Measured properties

formula, source, transition pressure [GPa]
"ZrO2 (P21/c, monoclinic (baddeleyite), to orthorhombic Pbca, approximate, depends on crystallite size)", lab-measured, 3
"CdAl2Se4 (I-4, defect chalcopyrite, to disordered NaCl type, on compression)", lab-measured, 9.1
"GaN (P63mc, wurtzite, to rock salt, onset on compression)", lab-measured, 37
"Ba (P63/mmc, Ba-II, hcp, to Ba-III, tetragonal)", lab-measured, 12